Experimental results

(NH4)2MgH2(PO4)2(H2O)4 (schertelite) | measured | unit cell a = 11.47 Å, b = 23.63 Å, c = 8.62 Å
BaMn0.5Ta0.5O3 (cubic perovskite) | measured | unit cell a = 4.076 Å
La6FeGe2S14 (hexagonal) | measured | unit cell a = 10.31 Å
Cd2InTe3Br (F-43m, defect zinc blende) | measured | unit cell a = 6.322 Å
Bi2Fe2Ga2O9 | measured | unit cell a = 7.946 Å, c = 5.929 Å
TlBa2Ca2Cu3O9 (P4/mmm, Tl-1223) | measured | unit cell a = 3.84 Å, c = 15.87 Å
Ir3Si2 (P63/mmc, NiAs type) | measured | unit cell a = 3.963 Å, c = 5.126 Å
Mn1.77Sn (hP6) | measured | unit cell a = 4.38 Å
U2Os3Al9 (powder, Y2Co3Ga9 type) | measured | unit cell a = 13.238 Å, b = 7.645 Å, c = 9.399 Å
KFe(SO4)2(H2O) (krausite) | measured | unit cell a = 7.92 Å, b = 5.146 Å, c = 9.014 Å
MnO (rock-salt) | measured | unit cell a = 4.45 Å
Ni50.7Mn33.4In15.6V0.3 (Fm-3m, powder, austenite, cubic L2_1, 270 K) | measured | unit cell a = 5.997 Å
V2N (P-31m, β) | measured | unit cell a = 4.917 Å, c = 4.568 Å
FeSb2 (loellingite, 298 K) | measured | unit cell b = 6.535 Å
Ba8.00Ga8.19Al7.57Sn30.2 (I-43m, 4.5e+19 carriers per cm³, type-VIII clathrate, n-type, 300 K) | measured | unit cell a = 11.639 Å
BPO4 (powder) | measured | unit cell a = 4.33 Å
La0.7Ba0.3MnO3 (ceramic, pseudocubic cell, ablation target) | measured | unit cell a = 3.9 Å
LaZn (Pm-3m, B2) | measured | unit cell a = 3.76 Å
Y(OH)2Cl (1s monoclinic) | measured | unit cell a = 6.14 Å, b = 3.62 Å, c = 6.6 Å
HgS (γ, hexagonal) | measured | unit cell a = 6.861 Å, c = 14.077 Å
TiFe (Pm-3m, CsCl type) | measured | unit cell a = 2.975 Å
PrFeAsO0.85 (P4/nmm, polycrystal, nominal oxygen content, actual deficiency likely smaller) | measured | unit cell a = 3.987 Å, c = 8.605 Å
PbCu(SO4)(OH)2 (linarite) | measured | unit cell a = 9.68 Å, b = 5.65 Å, c = 4.68 Å
Sm2AlO3N (I4/mmm) | measured | unit cell a = 3.69 Å, c = 12.371 Å